Measurements on Si (donor density up to about 1e15 cm-3, 300 K) yield an electron mobility of 1400 cm²/(V s).
By experiment, one obtains for Cd3As2 (amorphous, film, 3.3e+17 carriers per cm³, Hall, 300 K) an electron mobility of 39 cm²/(V s).
Measurements on ZnO (P63mc, film, 2e+16 carriers per cm³, wurtzite, pulsed laser deposition on sapphire, Hall, 298 K) yield an electron mobility of 155 cm²/(V s).
By experiment, one obtains for Ga2O3 (C2/m, film, 1.8e+19 carriers per cm³, β, Si-doped, heteroepitaxial granular PLD film on (0001) Al2O3, average, Hall) an electron mobility of 0.37 cm²/(V s).
Measurements on SiC (P63mc, 6H, 298 K) yield an electron mobility of 370 cm²/(V s).
Measurements on GaN (P63mc, 2H, lightly doped, in the basal plane, 298 K) yield an electron mobility of 990 cm²/(V s).
Measurements on SiC (F-43m, film, 3C, n-type, undoped CVD film removed from Si substrate, highest value, Hall, 298 K) yield an electron mobility of 400 cm²/(V s).
By experiment, one obtains for ZnO (film, 1.6e+20 carriers per cm³, In-doped, 5 at%, on i-ZnO layer) an electron mobility of 11.2 cm²/(V s).